{"formula": "V2C (β-V2C, hcp (L'3))", "source": "experimental", "unit cell": "a = 2.902 Å, c = 4.577 Å"}
{"formula": "Fe72.5Nb27.5 (P63/mmc, C14 Laves)", "source": "experimental", "unit cell": "a = 4.81 Å, c = 7.853 Å"}
{"formula": "V", "source": "experimental", "unit cell": "a = 3.03 Å"}
{"formula": "MoC0.67 (P-6m2, Bh (WC))", "source": "experimental", "unit cell": "a = 2.898 Å, c = 2.809 Å"}
{"formula": "WS2 (R3m, 3R)", "source": "experimental", "unit cell": "a = 3.149 Å, c = 18.434 Å"}
{"formula": "LiNi0.8Co0.1Mn0.1O2 (R-3m, powder, α-NaFeO2 type, 110% Li added in synthesis, trace Li2CO3)", "source": "experimental", "unit cell": "a = 2.865 Å, c = 14.182 Å"}
{"formula": "CdSm (Pm-3m, CsCl type, 298 K)", "source": "experimental", "unit cell": "a = 3.779 Å"}
{"formula": "CrCl2", "source": "experimental", "unit cell": "c = 3.488 Å"}